Experimental results

compound, source, elastic constant C44 [GPa]
Si, lab-measured, 80
KCl, lab-measured, 6.4
ZnSe (cubic), lab-measured, 40
"MnO (manganosite, 298 K)", lab-measured, 78
Si (cubic), lab-measured, 80
"LiF (Fm-3m, rock salt)", lab-measured, 63
"H2O (ice, 257 K)", lab-measured, 3.2
Ag0.984Al0.016 (294 K), lab-measured, 46
"Ni3Al (Pm-3m, L1_2 (Cu3Au type))", lab-measured, 118
"PbS (galena, 298 K)", lab-measured, 27
PbS, lab-measured, 17
HgSe, lab-measured, 23